[experimental] Al2O3 (density 3800 kg/m3, read from graph, 298 K): Young's modulus = 342 GPa
[experimental] Al2O3 (ceramic, 99.5% alumina, 3.89 g/cm3): Young's modulus = 372 GPa